Experimental results

As measured, YH2 (Fm-3m, powder, minor phase in hydrogen-cycled Mg-Ni-Cu-Y alloy) is found to have a unit cell of a = 5.203 Å.
As measured, ZnS (F-43m, zincblende, 298 K) is found to have a unit cell of a = 5.423 Å.